Values from experiment

CdTe (optical dielectric constant) | lab-measured | electronic permittivity 7.2
V2O5 (along b) | lab-measured | electronic permittivity 3.9
CaF2 (Fm-3m, fluorite, square of refractive index) | lab-measured | electronic permittivity 2.1
CoSb3 (Im-3, skutterudite, approximate value) | lab-measured | electronic permittivity 25
CdO (Fm-3m, cubic) | lab-measured | electronic permittivity 5.4
CdTe (F-43m, zinc blende) | lab-measured | electronic permittivity 7.1
SiC (optical dielectric constant) | lab-measured | electronic permittivity 6.7
CaWO4 (I41/a, along c) | lab-measured | electronic permittivity 3.5